composition, source, resistivity [μΩ cm]
Pd (600 K), experimental, 21
"U (polycrystal, 78.2 K)", experimental, 11
"Sr2FeMoO6 (P4/mmm, double perovskite, approximate value)", experimental, 400
"Nb (polycrystal, 99.9% pure wire, vacuum annealed at 1000 C, 333 K)", experimental, 17
HfC (ceramic), experimental, 40
Pt0.92W0.08, experimental, 68
"Hg (solid, conductivity, solid, 125.7 K)", experimental, 11
"Bi2.2Sr1.8Ca1.05Cu2.0855Li0.0645O8 (in the basal plane, 300 K)", experimental, 200